| Compound | E_g (eV) |
|---|---|
| Li2ZnSnS4 | 2.87 |
| Rb2Hg3Sn2S8 | 2.4 |